Laboratory data

composition & method & density [g/cm³] \\
\hline
Ru (P63/mmc, close-packed hexagonal, 298 K) & experiment & 12.37 \\
Cr2S3 (R-3, rhombohedral) & experiment & 3.77 \\
Mg2Al4Si5O18 (cordierite, purely crystalline material) & experiment & 2.54 \\
Ca2Al2FeSi3O12(OH) (epidote) & experiment & 3.43 \\
SiC (ceramic, true density, 98% pure) & experiment & 3.22 \\
KFe3(SO4)2(OH)6 (jarosite) & experiment & 2.91 \\
CaSO4(H2O)2 (gypsum, from specific gravity) & experiment & 2.31 \\
PbCl2 (cotunnite, given as specific gravity, 298 K) & experiment & 5.8 \\
Se (hexagonal) & experiment & 4.82 \\
AsS (realgar, given as specific gravity) & experiment & 3.6 \\
MnCl2(H2O)4 (298 K) & experiment & 2.01 \\
PtS (cooperite) & experiment & 10.254 \\